Values from experiment

Experiment gives K (bcc, first term of two-exponential fit, for K) a diffusion prefactor D0 of 0.05 cm²/s. Experiment gives PbS (doped 0.5 mol% Bi2S3, variable composition, for Pb, 773 to 1073 K) a diffusion prefactor D0 of 1.5e-05 cm²/s. Experiment gives Cu (fcc, high-temperature part of curved Arrhenius plot, for Cu, 1010 to 1352 K) a diffusion prefactor D0 of 4.6 cm²/s. Experiments find that Ti (polycrystal, β, for Cr, 1223 to 1873 K) has a diffusion prefactor D0 of 0.005 cm²/s. Experiments find that Si (for Sb, 1463 to 1678 K) has a diffusion prefactor D0 of 0.214 cm²/s. Experiment gives Ag (through the crystal, not grain boundary, for Ag) a diffusion prefactor D0 of 0.72 cm²/s. Experiment gives Ge (combined data cover 730-930 C, for Ge) a diffusion prefactor D0 of 10.8 cm²/s. Experiment gives Al (polycrystal, for Fe, 793 to 930 K) a diffusion prefactor D0 of 53 cm²/s. Experiments find that Ag (substitutional impurity, for Au) has a diffusion prefactor D0 of 0.26 cm²/s. Experiment gives Ti0.913Fe0.087 (for Fe, 1123 to 1523 K) a diffusion prefactor D0 of 2.14 cm²/s. Experiment gives Co0.725Ni0.275 (for Co, 1436 to 1666 K) a diffusion prefactor D0 of 0.7 cm²/s. Experiment gives Cu0.945Al0.055 (polycrystal, for Cu, 1073 to 1313 K) a diffusion prefactor D0 of 0.3 cm²/s.